Band gap
- Ir₂Ga₉: 0 eV
- Ge₇Ir₃: 0 eV